{"formula": "BAsO4 (at 589 nm, in the basal plane)", "source": "experimental", "refractive index": 1.681}
{"formula": "(NH4)2MoO3F2 (at 589 nm, middle principal value)", "source": "experimental", "refractive index": 1.702}
{"formula": "ZnTe (at 5000 nm, 300 K)", "source": "experimental", "refractive index": 2.64}
{"formula": "Ag3AsS3 (at 589 nm, proustite, greatest principal value)", "source": "experimental", "refractive index": 3.08}